Values from experiment

PuS (298 K) was studied experimentally, and its standard entropy equals 18.7 cal/(mol K).
TeO2 (298 K) was studied experimentally, and its standard entropy equals 17.7 cal/(mol K).
NaAlSi2O6(H2O) (analcite, 298 K) was studied experimentally, and its standard entropy equals 56 cal/(mol K).
As measured, Al2Se3 (298 K) is found to have a standard entropy of 37 cal/(mol K).
As measured, InN (298.15 K) is found to have a standard entropy of 10.4 cal/(mol K).
CaTiSiO5 (298 K) was studied experimentally, and its standard entropy equals 30.9 cal/(mol K).
As measured, CrCl3 (298.1 K) is found to have a standard entropy of 31 cal/(mol K).
As measured, C (Fd-3m, diamond, 298 K) is found to have a standard entropy of 0.5829 cal/(mol K).
As measured, MgAl2O4 (Fd-3m, spinel, integrated heat capacity only, excludes configurational entropy of cation disorder, 298.15 K) is found to have a standard entropy of 19.268 cal/(mol K).
As measured, ThC2 (298 K) is found to have a standard entropy of 16.4 cal/(mol K).
As measured, Re (P63/mmc, hcp (A3), 298.16 K) is found to have a standard entropy of 8.887 cal/(mol K).
As measured, SrSO4 (298 K) is found to have a standard entropy of 28.1 cal/(mol K).
As measured, EuS (298 K) is found to have a standard entropy of 23.6 cal/(mol K).
KAlSiO4 (kaliophilite, 298 K) was studied experimentally, and its standard entropy equals 31.85 cal/(mol K).
BaSiO3 (298 K) was studied experimentally, and its standard entropy equals 24.2 cal/(mol K).
As measured, Sm (300 K) is found to have a standard entropy of 16.68 cal/(mol K).
CsCl (298.15 K) was studied experimentally, and its standard entropy equals 23.3 cal/(mol K).
Sm2O3 (includes estimated entropy below lowest measured temperature, 298.15 K) was studied experimentally, and its standard entropy equals 36.1 cal/(mol K).
As measured, Cd (298 K) is found to have a standard entropy of 12.4 cal/(mol K).
As measured, Pr2O3 (La2O3 type, 298 K) is found to have a standard entropy of 37.9 cal/(mol K).
NaHg4 (298 K) was studied experimentally, and its standard entropy equals 73 cal/(mol K).
As measured, SiO2 (low-tridymite, 298 K) is found to have a standard entropy of 10.5 cal/(mol K).
As measured, K2SiF6 (298 K) is found to have a standard entropy of 54.7 cal/(mol K).
As measured, ZnSO4 (zinkosite, 298 K) is found to have a standard entropy of 26.4 cal/(mol K).
CaAl2Si2O8 (anorthite, triclinic, 298 K) was studied experimentally, and its standard entropy equals 48.4 cal/(mol K).
B was studied experimentally, and its standard entropy equals 1.4 cal/(mol K).
As measured, U3O8 (298 K) is found to have a standard entropy of 66 cal/(mol K).
As measured, CaO (298 K) is found to have a standard entropy of 9.5 cal/(mol K).
As measured, ZrN (Fm-3m, rock-salt, 298 K) is found to have a standard entropy of 9.29 cal/(mol K).
As measured, BaZrO3 (298 K) is found to have a standard entropy of 29.8 cal/(mol K).
As measured, CaMgSiO4 (monticellite, 298 K) is found to have a standard entropy of 26.4 cal/(mol K).
As measured, Tl2CO3 (298 K) is found to have a standard entropy of 37.1 cal/(mol K).